Experiment gives Tl2Ba2Ca2Cu3O10 (Tl-2223, oxygen content nominal) a superconducting temperature of 130 K.
Experiment gives La1.81Sr0.19CuO4 (approximate, weak-field limit (0.4 mT)) a superconducting temperature of 34 K.
Experiment gives Nb3Sn (diffusion layer, 1200 C) a superconducting temperature of 18.1 K.
Experiment gives YBa2Cu3O7 (slightly oxygen deficient, O7-delta) a superconducting temperature of 93 K.
Experiment gives ErRh4B4 (re-entrant, normal again below about 0.9 K) a superconducting temperature of 8.5 K.
Experiment gives V3Au (Pm-3n, A15) a superconducting temperature of 3.2 K.
Experiment gives PbMo6S8 (Chevrel, unirradiated) a superconducting temperature of 12.8 K.
Experiment gives Y0.99Tb0.01Ba2Cu3O7 (film, probably depressed by impurities from target powder) a superconducting temperature of 89.1 K.
Experiments find that Au5Ba (P6/mmm, D2d) has a superconducting temperature of 0.7 K.
Experiments find that Tl2Ba2Ca3Cu4O12 (tetragonal, unspecified oxygen excess) has a superconducting temperature of 114 K.
Experiments find that Bi2Sr2CaCu2O8 (2212, zero resistance, oxygen content nominal) has a superconducting temperature of 80 K.
Experiment gives LaBa2Cu3O7 (onset; nominal O7) a superconducting temperature of 81 K.
Experiment gives Sm1.05Ba1.95Cu3O7 (oxygenated, oxygen content 7-delta) a superconducting temperature of 91 K.
Experiment gives UAl2Si2 a superconducting temperature of 1.34 K.
Experiment gives Be (hexagonal) a superconducting temperature of 0.0237 K.
Experiment gives C0.7B0.3 (amorphous, boron-doped amorphous carbon) a superconducting temperature of 55 K.
Experiments find that Tl2Ba2Ca2Cu3O10 (maximum Tc, with excess oxygen x) has a superconducting temperature of 125 K.
Experiment gives CeCo1.67Rh0.33 a superconducting temperature of 0.47 K.
Experiments find that Mo6S8 (R-3, Chevrel) has a superconducting temperature of 1.6 K.
Experiments find that YBa2Cu3O7 (film, zero resistance, laser-deposited on SrTiO3) has a superconducting temperature of 90 K.
Experiment gives YBa2Cu3O7 (film, zero resistance, grown in situ at 600 C with atomic oxygen on SrTiO3) a superconducting temperature of 87 K.
Experiments find that Ta0.223Nb0.223V0.223Zr0.11Hf0.11Ti0.11 (Im-3m, bcc) has a superconducting temperature of 4.3 K.
Experiment gives Mo58Ru42 (amorphous) a superconducting temperature of 8.3 K.
Experiment gives Mo3Ge (Pm-3n, film, A15, as-deposited, evaporated) a superconducting temperature of 1.45 K.
Experiment gives LaSe (Fm-3m, NaCl type) a superconducting temperature of 1.02 K.
Experiments find that Ag0.2In0.2Sn0.2Pb0.2Bi0.2Te (Fm-3m, NaCl type) has a superconducting temperature of 2.8 K.
Experiment gives Na0.28K0.08(H2O)1.33CoO2 (fully hydrated, onset, water content about 1.33) a superconducting temperature of 4.5 K.
Experiment gives Bi1.7Pb0.3Sr2Ca2Cu3O10 (ceramic, 2223, nominal cation composition, oxygen content not determined) a superconducting temperature of 109 K.
Experiment gives Mo0.222Re0.222Ru0.222Pd0.167Pt0.167C0.3 (fcc) a superconducting temperature of 1.75 K.
Experiments find that Rb2KC60 (fcc, sample No. 1, nominal composition) has a superconducting temperature of 24.4 K.
Experiment gives Rh3Si5Y2 (oI40) a superconducting temperature of 2.7 K.
Experiments find that HgBa2Ca2Cu3O8 (excess oxygen x unspecified (O8+x), atmospheric pressure) has a superconducting temperature of 135 K.